The bandgap is 2.85 eV in Bi2O2(BO2(OH)), against 2.8 eV in Bi3O4Cl.